According to lab measurements, SiC (ceramic, β, sintered with B and C additives, about 98% dense) has a Young's modulus of 372 GPa. According to lab measurements, Th (α (fcc)) has a Young's modulus of 79.7 GPa.